| composition | density [g/cm³], lab-measured |
|---|---|
| Cs2TeCl6 (Fm-3m, K2PtCl6 type, 298 K) | 3.5 |
| LiOH (P4/nmm, tetragonal (B10)) | 1.43 |
| NaPO3 (amorphous, metaphosphate glass) | 2.48 |
| SrTe (cubic) | 4.83 |
| OsP2 (300 K) | 9.531 |
| Pb3As4S9 (baumhauerite, triclinic) | 5.44 |
| Ag4SeS (aguilarite, 298 K) | 7.586 |
| KMg3AlSi3O10F2 (Cm, fluor-phlogopite, 1M mica, 298 K) | 2.878 |
| Th (Im-3m, β, bcc, 1723 K) | 11.1 |
| H2S2O7 (293 K) | 1.89 |
| Ba3Cu2O4Cl2 (Pmma, X-ray density, 127 K) | 5.44 |
| Mn3O4 (I41/amd, hausmannite) | 4.83 |
| Cs11O3 (P21/c) | 2.625 |
| CaIn2(PO4)2(HPO4) (calculated from X-ray cell) | 4.17 |
| Mg2NiH4 | 2.72 |
| YbBr3 | 5.1 |
| MgF2 (sellaite, 298 K) | 3.15 |
| Cu26Nb2Sn6S32 (polycrystal, cubic, calculated from lattice parameter) | 4.61 |
| MgAl2O4 (theoretical density) | 3.578 |
| HgBr2 (orthorhombic, specific gravity) | 6.053 |
| Y3Al5O12 (Ia-3d, garnet, Yb-doped) | 4.56 |
| C60 (fullerene) | 1.72 |
| CaSeO4(H2O)2 (monoclinic) | 2.75 |
| HgS (cinnabar (α, hexagonal)) | 8.18 |